{"formula": "SiO2 (P42/mnm, stishovite, 300 K)", "source": "lab-measured", "longitudinal speed of sound [km/s]": 11.92}
{"formula": "U (Cmcm, α, 298 K)", "source": "lab-measured", "longitudinal speed of sound [km/s]": 3.44}
{"formula": "Al2O3 (ceramic, 99.6% dense)", "source": "lab-measured", "longitudinal speed of sound [km/s]": 10.92}
{"formula": "Mg3Si2O5(OH)4 (serpentine)", "source": "lab-measured", "longitudinal speed of sound [km/s]": 6.63}
{"formula": "Be (isotropic medium value, 298 K)", "source": "lab-measured", "longitudinal speed of sound [km/s]": 13.28}
{"formula": "Fe (isotropic material)", "source": "lab-measured", "longitudinal speed of sound [km/s]": 5.9}
{"formula": "PbS (galena)", "source": "lab-measured", "longitudinal speed of sound [km/s]": 3.77}
{"formula": "Hg2Cl2 (tetragonal, isotropic Hill average from single-crystal constants, 298 K)", "source": "lab-measured", "longitudinal speed of sound [km/s]": 2.043}
{"formula": "KAlSi3O8 (microcline, mean value for mineral)", "source": "lab-measured", "longitudinal speed of sound [km/s]": 5.7}
{"formula": "NaCl (along [111])", "source": "lab-measured", "longitudinal speed of sound [km/s]": 4.4}
{"formula": "NbO2 (tetragonal, Hill average from single-crystal constants, 298 K)", "source": "lab-measured", "longitudinal speed of sound [km/s]": 7.877}
{"formula": "HgI2 (tetragonal, Hill average of single-crystal elastic constants, 293 K)", "source": "lab-measured", "longitudinal speed of sound [km/s]": 1.896}